Values from experiment

| compound | band gap [eV], experimental |
|---|---|
| TiOBr (Pmmn) | 1.65 |
| Cu2ZnSiS4 (orthorhombic, wurtzite-derived) | 3.04 |
| SiC (P63mc, 4H, indirect, approximate, 300 K) | 3.2 |
| SnO2 (film, direct, corrected for collision broadening, optical absorption edge, 298 K) | 3.45 |
| CdGeAs2 (I-42d, chalcopyrite, thermal gap, extrapolated to 0 K, Hall effect, 0 K) | 0.67 |
| ZnS (F-43m, zincblende, direct, cryogenic temperature) | 3.91 |
| ZnSiP2 (I-42d, chalcopyrite) | 2.1 |
| SiC (4H, 298 K) | 3.1 |
| GaAs (direct, Γ valley) | 1.42 |
| C (diamond, onset of band-to-band absorption) | 5.48 |
| Si (low doping) | 1.12 |
| CdSe (bulk value) | 1.8 |